Values from experiment

composition & method & resistivity [μΩ cm] \\
\hline
U (orthorhombic, along [100], 273 K) & experiment & 39 \\
Pb (Fm-3m, fcc, 273 K) & experiment & 19 \\
Li (Im-3m, bcc) & experiment & 8.6 \\
Bi (273 K) & experiment & 105 \\
Os (ideal, residual resistivity subtracted, 250 K) & experiment & 7.5 \\
TiSi2 (Fddd, C54) & experiment & 14 \\
Ca (polycrystal, 600 K) & experiment & 7.3 \\
Cu (1273 K) & experiment & 9.7 \\
Cu0.8857Mn0.1036Sn0.0107 (composition converted from wt%) & experiment & 32 \\
VN & experiment & 86 \\
Ni (film, electrodeposited, density 8.9 g/cm3) & experiment & 7.8 \\
Pu (ideal, residual resistivity subtracted, 273 K) & experiment & 144 \\
Pr (293 K) & experiment & 67 \\
Mn (β, 273 K) & experiment & 91 \\
Fe (solid at melting point, 1811 K) & experiment & 122 \\
TaC0.96 & experiment & 42 \\